Reported measurements

Task: give the experimental result for FeS2 (Pa-3, pyrite, 273 K).
Answer: thermal conductivity 37.9 W/(m K)